Reported measurements

Task: give the experimental result for TlBa2CaCu2O7 (P4/mmm, tetragonal).
Answer: unit cell a = 3.86 Å, c = 12.75 Å

Task: give the experimental result for MnScF5(H2O)2 (Fe2F5(H2O)2 type).
Answer: unit cell a = 7.75 Å, b = 11.23 Å, c = 6.79 Å